Values from experiment

As measured, Si (n-type, 1e16 cm-3 donors, with Au) is found to have a Schottky barrier for electrons of 0.8 eV. As measured, SiC (P63mc, (0001) face, 4H, laterally homogeneous, extrapolated to n=1, with Ni) is found to have a Schottky barrier for electrons of 1.57 eV. As measured, SiC (P63mc, 4H, Si face, zero-field barrier, with Ti) is found to have a Schottky barrier for electrons of 0.8 eV. As measured, SiC (P63mc, (0001) face, 4H, n-type, ideality 1.20, with Ni) is found to have a Schottky barrier for electrons of 1.62 eV. As measured, GaP (n-type, chemically etched surface, with Cr, 300 K) is found to have a Schottky barrier for electrons of 1.2 eV. As measured, GaAs ((110) face, n-type, CE surface, with Ag, 300 K) is found to have a Schottky barrier for electrons of 0.91 eV. ZnO (n-type, with Pt, 300 K) was studied experimentally, and its Schottky barrier for electrons equals 0.75 eV. ZnO (n-type, with Pd) was studied experimentally, and its Schottky barrier for electrons equals 0.65 eV. SiC (P63mc, 6H, chemically cleaned surface, with Au) was studied experimentally, and its Schottky barrier for electrons equals 1.4 eV. As measured, GaAs ((100) face, n-type, Te-doped 2e17 cm-3, hydrogen plasma cleaned, ideality factor 1.14, with Ag, 298 K) is found to have a Schottky barrier for electrons of 0.81 eV. As measured, GaN (chemically cleaned, air-exposed surface, with Re) is found to have a Schottky barrier for electrons of 1.06 eV. CdP2 (2e+17 carriers per cm³, n-type, electrochemically deposited metal, cleaved surface, with Cu) was studied experimentally, and its Schottky barrier for electrons equals 0.85 eV.